Values from experiment

Experiment gives Ni (Fm-3m, fcc, 4.2 K) a magnetic anisotropy constant of -0.13 MJ/m³.

Experiment gives YCo5 (P6/mmm, CaCu5 type, uniaxial anisotropy energy, 298 K) a magnetic anisotropy constant of 5.8 MJ/m³.